Some typical values of the band-gap energy are 0 eV for CeRu₂Ge₂, 0 eV for VRu, 0.38 eV for ruthenium tetraphosphide and 0 eV for LuRu₂.